Sb (R-3m, A7) | lab-measured | Young's modulus 54.43 GPa
Al (polycrystal, piping material, 422 K) | lab-measured | Young's modulus 70.3 GPa
Al2O3 (ceramic, commercial grade AD-999, 298 K) | lab-measured | Young's modulus 386 GPa
Zr (commercially pure, grade 702, 298 K) | lab-measured | Young's modulus 99.3 GPa
ZnSe | lab-measured | Young's modulus 68.9 GPa
BeO (ceramic, about 5% porosity) | lab-measured | Young's modulus 310 GPa
Te | lab-measured | Young's modulus 42 GPa
Mg84Sr1Ni15 (amorphous, melt-spun metallic glass) | lab-measured | Young's modulus 40 GPa
C (monolayer, graphene, suspended monolayer, thickness taken as 0.335 nm, in the basal plane) | lab-measured | Young's modulus 1000 GPa
Fe (α, maximum over directions, along [111]) | lab-measured | Young's modulus 284.39 GPa
V (Im-3m, bcc, 298 K) | lab-measured | Young's modulus 131 GPa
TaS3 (orthorhombic, along chain axis, 298 K) | lab-measured | Young's modulus 350 GPa